Experiments find that BeO (298 K) has a heat capacity of 25.57 J/(mol K).
Experiment gives Ce (293 K) a heat capacity of 28.7 J/(mol K).
Experiments find that Ru (P63/mmc, hcp, 293 K) has a heat capacity of 23.3 J/(mol K).
Experiments find that As (288 K) has a heat capacity of 23.8 J/(mol K).